Experimental results

Q: What elastic constant C44 has been measured for Au?
A: 45.4 GPa.

Task: give the experimental result for As (R-3m, α-As).
Answer: elastic constant C44 22.6 GPa

Q: What elastic constant C44 has been measured for MgO (298 K)?
A: 154.6 GPa.

Q: What elastic constant C44 has been measured for V (cubic, 100 K)?
A: 44.83 GPa.